Values from experiment

| compound | unit cell, experimental |
|---|---|
| MnTiO3 (perovskite, GdFeO3 type (MnTiO3 III), extrapolated to ambient pressure from high-pressure data, 298 K) | a = 5.145 Å, b = 5.328 Å, c = 7.46 Å |
| Hg3Pb16Sb18S46 (marrucciite, monoclinic) | c = 23.99 Å |